Measured properties

| formula | Debye temperature [K], experimental |
|---|---|
| Cd (from specific heat between 1/2 and 3/4 of the Debye temperature, calorimetric) | 165 |
| Cu (from elastic constants extrapolated to 0 K, elastic) | 351 |
| GaP (high-temperature limit, calorimetric) | 560 |
| Au (calorimetric) | 164 |
| Be (fitted to room-temperature data, calorimetric, 298 K) | 1000 |
| Li (bcc) | 342 |
| Tl (P63/mmc, hcp, diffraction) | 88 |
| Si (Fd-3m, diamond type, high-temperature value, at T near Debye temperature, calorimetric) | 660 |
| HfB2 (calorimetric) | 499 |
| Ba8Cu6Ge40 (diffraction) | 258 |
| MgBaF4 (orthorhombic, from room-temperature elastic constants, Hill average, elastic, 293 K) | 367.4 |
| Na | 156.5 |